[measured] Mo2C (α, oP12, for Mo-C): bond length = 2.1 Å
[measured] Mg(PO2Cl2)2(POCl3)2 (P-1, P(2)-O(4), POCl3 group, for P-O): bond length = 1.429 Å
[measured] Zr(IO3)4 (eight-coordinate Zr, antiprism, for Zr-O): bond length = 2.206 Å
[measured] HIO3 (α, I-OH bond, for I-O): bond length = 1.89 Å